Laboratory data

composition, source, quadrupole splitting [mm/s]
"Fe2(PO4)O (Pnma, α, Fe(III) site, for Fe, 295 K)", experimental, 1
"KFe3(SO4)2(OH)6 (jarosite, octahedral Fe3+, for Fe, 298 K)", experimental, 1.1
"Ca3Fe2(SiO4)3 (Ia-3d, andradite, paramagnetic doublet, average, for Fe, 121 K)", experimental, 0.55
"Fe0.9O (Fe2+ site A, for Fe, 297 K)", experimental, 0.46
"FeSi (P213, epsilon, for Fe, 298 K)", experimental, 0.51
"YBa2Cu2.95Fe0.05O7 (component D-4 (Cu1 site); oxygen-loaded at 723 K, oxygen content 7-x, for Fe, 298 K)", experimental, 1.6
"TeBr2 (for Te, 80 K)", experimental, 6.3
"AuCl3 (for Au, 4.2 K)", experimental, 0.75
"FeOOH (Pnma, goethite (α), magnetically ordered sextet, printed negative, for Fe, 4.2 K)", experimental, 0.25
"Fe2O3 (R-3c, powder, hematite, quadrupole shift 2ε of magnetic sextet, negative sign, above Morin transition, for Fe, 297 K)", experimental, 0.2
"Fe1.7Mg0.3Al4Si2O10(OH)4 (chloritoid, octahedral Fe3+, for Fe, 298 K)", experimental, 0.98
"Y0.9995Gd0.0005Ba2(Cu0.99Fe0.01)3O6.02 (powder, species E, Fe at Cu(1) site, for Fe, 298 K)", experimental, 0.49
"Fe3(PO4)2(H2O)8 (site with 1.23 mm/s isomer shift, for Fe, 298 K)", experimental, 3
"FeS2 (Pa-3, powder, pyrite, ball-milled mixture with Fe, for Fe)", experimental, 0.63
"SrFe12O19 (M-type hexaferrite, 2a octahedral site, for Fe, 298 K)", experimental, 0.03
"SnCl3(PO2Cl2)(POCl3) (for Sn, 298 K)", experimental, 0.3
"Fe3(SiO4)2 (laihunite, Fe3+ at M2, for Fe)", experimental, 0.91
"FeN0.105 (austenite (fcc), Fe with 1 N in first shell, none in second; ordered-structure fit, for Fe)", experimental, 0.67